composition & method & unit cell \\
\hline
Pu2O3 (Ia-3, bixbyite type) & experiment & a = 11.04 Å \\
C0.65(BN)0.35 (cubic, nanocrystalline, grain size 10-50 nm) & experiment & a = 3.587 Å \\
NH4NO3 (ammonia-niter, orthorhombic) & experiment & a = 4.93 Å, b = 5.44 Å, c = 5.73 Å \\
HgS (cinnabar) & experiment & a = 4.15 Å, c = 9.51 Å \\
Bi2Pb2Te5 (P-3m1, film, Pb2Bi2Se5 type) & experiment & a = 4.46 Å, c = 17.5 Å \\
Fe0.65Co0.35 (Im-3m, bcc (A2)) & experiment & a = 2.856 Å \\
Na4Fe3(PO4)2P2O7 (orthorhombic) & experiment & a = 18.105 Å, b = 6.535 Å, c = 10.644 Å \\
Mn27Si47 & experiment & c = 117.9 Å \\
Ca9(H2O)2(PO4)6 (H5_7 type) & experiment & a = 9.27 Å, c = 6.89 Å \\
ScAuSn (F-43m, MgAgAs type) & experiment & a = 6.419 Å \\
Ca(VO)2(PO4)2(H2O)4 & experiment & a = 6.348 Å, b = 6.35 Å, c = 6.597 Å \\
EuNbO3 (I4/mcm, tetragonal perovskite) & experiment & a = 5.687 Å, c = 8.051 Å \\
Nd2Fe17N3 & experiment & a = 8.76 Å, c = 12.63 Å \\
Rb2MnCl4 (I4/mmm, K2NiF4 type) & experiment & a = 5.05 Å, c = 16.14 Å \\
CsDySiS4 (orthorhombic) & experiment & a = 6.343 Å, b = 6.667 Å, c = 17.684 Å \\
LiN3 (monoclinic, 298 K) & experiment & a = 5.63 Å, b = 3.32 Å, c = 4.98 Å \\
U (α (orthorhombic)) & experiment & a = 2.858 Å, b = 5.877 Å, c = 4.955 Å \\
BiVO4 (pucherite) & experiment & a = 5.332 Å, b = 5.06 Å, c = 12.02 Å \\
KCd4Ga5S12 (hexagonal axes, rhombohedral) & experiment & a = 13.782 Å, c = 9.329 Å \\
Fe2W (P63/mmc, λ, MgZn2 type, annealed at 1000 C) & experiment & a = 4.737 Å, c = 7.694 Å \\
ZnS (F-43m, sphalerite, synthetic) & experiment & a = 5.406 Å \\
BaMn0.33Ti0.67O3 (P63/mmc, 6H, quenched from 40 kbar and 1100 C) & experiment & a = 5.7 Å, c = 13.99 Å \\
Pm (P63/mmc, polycrystal, dhcp, approximate, contains about 2% Sm, 298 K) & experiment & a = 3.65 Å, c = 11.65 Å \\
KOH (Fm-3m, NaCl structure, high-temperature form, above 248 C) & experiment & a = 5.78 Å \\
MoB (I41/amd, α, MoB type) & experiment & a = 3.11 Å, c = 16.97 Å \\
Ag2SrSiS4 (tetragonal) & experiment & a = 6.767 Å, c = 7.614 Å \\
Ge (diamond cubic) & experiment & a = 5.657 Å \\
TaCr2 (P63/mmc, C14) & experiment & a = 4.93 Å, c = 8.07 Å \\
(NO)3Ce2(NO3)9 (P4132) & experiment & a = 13.6 Å \\
Ca1.5Sr0.5FeReO6 (monoclinic double perovskite) & experiment & a = 5.46 Å, b = 5.51 Å, c = 7.75 Å \\
Cu3AsS4 & experiment & a = 6.46 Å \\
VN (cubic) & experiment & a = 4.137 Å \\